Measured properties

K2SeO4 (80 K) | lab-measured | spontaneous polarisation 0.065 μC/cm²
Ba2NaNb5O15 (maximum value) | lab-measured | spontaneous polarisation 40 μC/cm²
Pb0.95La0.05(Zr0.5Ti0.5)0.9875O3 (ceramic, tetragonal perovskite, PLZT 5/50/50) | lab-measured | spontaneous polarisation 65 μC/cm²
KH2PO4 | lab-measured | spontaneous polarisation 4.95 μC/cm²